As measured, YVO4 is found to have a Young's modulus of 133 GPa.
As measured, ZrO2 (773 K) is found to have a Young's modulus of 152 GPa.
As measured, Fe (along [111]) is found to have a Young's modulus of 279 GPa.
FeAl (Pm-3m, B2) was studied experimentally, and its Young's modulus equals 259 GPa.
As measured, Ce (γ, fcc, 298 K) is found to have a Young's modulus of 30 GPa.
Ni80P20 (amorphous, film, electroless film, in-plane, in the basal plane, 303 K) was studied experimentally, and its Young's modulus equals 107 GPa.
As measured, BeO (ceramic, approximate, bulk density 2.85 g/cm3) is found to have a Young's modulus of 352 GPa.
SiC (amorphous, film, glow discharge deposited) was studied experimentally, and its Young's modulus equals 85 GPa.